Experimental results

Experiments find that Si3N4 (β, single-crystal grains in sintered ceramic) has an elastic constant C33 of 600 GPa.
Experiments find that NaBi(MoO4)2 (scheelite type) has an elastic constant C33 of 88.4 GPa.
Experiments find that CdSe (298 K) has an elastic constant C33 of 83.6 GPa.
Experiments find that CdS (greenockite) has an elastic constant C33 of 95.2 GPa.
Experiment gives TiB2 (hexagonal, 298 K) an elastic constant C33 of 440 GPa.
Experiment gives AlPO4 (berlinite) an elastic constant C33 of 88.6 GPa.
Experiments find that Gd (P63/mmc, hcp, 298 K) has an elastic constant C33 of 71.9 GPa.
Experiment gives TeO2 (P41212, paratellurite) an elastic constant C33 of 105.8 GPa.
Experiment gives H2O (hexagonal ice, 270 K) an elastic constant C33 of 14.7 GPa.
Experiment gives H2O (ice, hexagonal, 268 K) an elastic constant C33 of 15 GPa.
Experiment gives NbO2 (tetragonal, 293 K) an elastic constant C33 of 388 GPa.
Experiments find that Al2O3 (R-3c, corundum, 600 K) has an elastic constant C33 of 489.2 GPa.
Experiments find that BaSO4 (baryte) has an elastic constant C33 of 105 GPa.
Experiment gives LiTaO3 (R3c, trigonal) an elastic constant C33 of 277 GPa.
Experiment gives C (graphite, pyrolytic graphite) an elastic constant C33 of 39 GPa.
Experiment gives Fe2SiO4 (fayalite (olivine), adiabatic, recommended from several dynamic techniques, 298 K) an elastic constant C33 of 232 GPa.
Experiment gives Mg0.94Fe0.06SiO3 (orthorhombic pyroxene, 298 K) an elastic constant C33 of 193.9 GPa.
Experiments find that Co2SiO4 (700 K) has an elastic constant C33 of 220.6 GPa.
Experiments find that Al2O3 (R-3c, corundum, 298 K) has an elastic constant C33 of 501 GPa.
Experiments find that NaNO3 (soda niter, 298 K) has an elastic constant C33 of 37.4 GPa.
Experiment gives Mg an elastic constant C33 of 61.5 GPa.
Experiment gives SiO2 (quartz) an elastic constant C33 of 106.1 GPa.
Experiment gives SiO2 (quartz) an elastic constant C33 of 105.8 GPa.
Experiment gives U (orthorhombic, 298 K) an elastic constant C33 of 267 GPa.